TiCu2 (VAu2 type) by measurement -> unit cell c = 4.49 Å
CaFeSiO4 (olivine, 298 K) by measurement -> unit cell a = 4.886 Å, b = 11.146 Å, c = 6.434 Å
NdVO4 (I41/amd, zircon) by measurement -> unit cell a = 7.329 Å, c = 6.436 Å
Xe (Fm-3m, fcc, 4 K) by measurement -> unit cell a = 6.13 Å
La1.85Sr0.15CuO4 (I4/mmm, powder, tetragonal, 298 K) by measurement -> unit cell a = 3.779 Å, c = 13.226 Å
HgAl2Se4 (defect chalcopyrite) by measurement -> unit cell c = 10.74 Å
ZrI3 by measurement -> unit cell a = 12.594 Å, b = 6.679 Å, c = 7.292 Å
Yb0.91Fe4Sb12 (Im-3, filled skutterudite) by measurement -> unit cell a = 9.152 Å
La(Co0.67Sb0.33)O3 (orthorhombic perovskite) by measurement -> unit cell a = 5.57 Å, b = 5.57 Å, c = 7.89 Å
Mn2SiO3(OH)2(H2O) (nchwaningite) by measurement -> unit cell a = 12.672 Å, b = 7.217 Å, c = 5.341 Å
(NSCl)3 by measurement -> unit cell a = 5.49 Å, b = 11.14 Å, c = 6.05 Å
Nb2O5 (H, α-monoclinic) by measurement -> unit cell c = 19.39 Å
TbMn2Ge2 (I4/mmm, powder, ThCr2Si2 type) by measurement -> unit cell a = 3.999 Å, c = 10.85 Å
NH4BF4 (barberiite) by measurement -> unit cell a = 9.062 Å, b = 5.673 Å, c = 7.267 Å
NaMnF3 (orthorhombic perovskite) by measurement -> unit cell a = 5.57 Å, b = 5.74 Å, c = 7.99 Å
RbNiCrF6 (Fd-3m, RbNiCrF6 type) by measurement -> unit cell a = 10.21 Å
CaSO4 (P6222, powder, γ (soluble anhydrite)) by measurement -> unit cell a = 6.969 Å, c = 6.303 Å
Na0.44WO3 (cubic) by measurement -> unit cell a = 3.821 Å
LaOF (Fm-3m, CaF2 type) by measurement -> unit cell a = 5.76 Å
AlH2(IO3)5(H2O)6 (P63) by measurement -> unit cell a = 16.107 Å, c = 12.378 Å
Ca21Ga3N17 (monoclinic) by measurement -> unit cell a = 6.29 Å, b = 6.13 Å, c = 18.94 Å
Pu5Ru3 (I4/mcm, W5Si3 type) by measurement -> unit cell a = 10.768 Å, c = 5.747 Å
Al1.7Fe0.3O3 (R-3c, D5_1) by measurement -> unit cell a = 4.79 Å, c = 13.09 Å
Zr (Im-3m, bcc, near the alpha-beta transformation, 1135 K) by measurement -> unit cell a = 3.609 Å
TiO2 (anatase) by measurement -> unit cell a = 3.776 Å, c = 9.486 Å
LiPrS2 (Fm-3m, NaCl type) by measurement -> unit cell a = 5.686 Å
MnS (P63mc, wurtzite, red form) by measurement -> unit cell a = 3.986 Å, c = 6.44 Å
CrB (orthorhombic) by measurement -> unit cell b = 7.8 Å
IF7 (solid II, cubic, 165 K) by measurement -> unit cell a = 6.28 Å
C (graphite 2H) by measurement -> unit cell a = 2.46 Å, c = 6.708 Å
Yb2SiO5 (monoclinic, B2/b, unique axis c, gamma 122.2 deg) by measurement -> unit cell a = 14.28 Å, b = 10.28 Å, c = 6.653 Å
La (Im-3m, γ, bcc) by measurement -> unit cell a = 4.26 Å